Reported measurements

Rh (fcc, 294 K) by measurement -> linear thermal expansion coefficient 8.1 10⁻⁶/K
Nb5Si3 (along c, 293 to 923 K) by measurement -> linear thermal expansion coefficient 4.6 10⁻⁶/K
Si (film, polycrystalline film, approximate) by measurement -> linear thermal expansion coefficient 2.8 10⁻⁶/K
I (273 to 373 K) by measurement -> linear thermal expansion coefficient 93 10⁻⁶/K